Laboratory data

- SiC (solubility limit, for Mn): solid solubility (lab-measured) 3e+17 per cm³
- InAs (co-doped, Zn/S = 3:1, for Zn+S, 973 K): solid solubility (lab-measured) 2e+20 per cm³
- Si (maximum, for Sb, 1573 K): solid solubility (lab-measured) 6e+19 per cm³
- Si (approximate, over normal diffusion temperatures, for As, 1173 to 1473 K): solid solubility (lab-measured) 2e+21 per cm³